formula & method & heat of fusion [kJ/mol] \\
\hline
Zn & experiment & 6.7 \\
Cd & experiment & 6.3 \\
Li (cubic) & experiment & 3 \\
Ho (β) & experiment & 12 \\
Zn & experiment & 7.1 \\
GaAs & experiment & 88 \\
Fe2SiO4 (fayalite) & experiment & 92 \\
Pb & experiment & 4.8 \\
NiCl2 (R-3m, CdCl2 type) & experiment & 77 \\
NiS (hexagonal) & experiment & 30 \\
CaCl2 & experiment & 28 \\
NaF & experiment & 33 \\
SiO2 (β-cristobalite) & experiment & 8.8 \\
Ca (beta, cubic) & experiment & 8.7 \\
BeO & experiment & 85 \\
Cr (Im-3m, bcc) & experiment & 21 \\
MgCl2 & experiment & 43 \\
TlF (tetragonal) & experiment & 14 \\
Mg2Sn & experiment & 56 \\
LiNO2 & experiment & 9.2 \\
MgO & experiment & 77 \\
NH4NO3 (Pm-3m, G0_8 cubic) & experiment & 6.4 \\
CNCl & experiment & 11 \\
CdI2 & experiment & 15 \\
CS2 & experiment & 4.4 \\
Eu (α) & experiment & 9.2 \\
AuSn & experiment & 28 \\
Tl & experiment & 4.2 \\
SrCl2 & experiment & 16 \\
PbI2 & experiment & 25 \\
P4O6 & experiment & 14 \\
ZnTe & experiment & 56 \\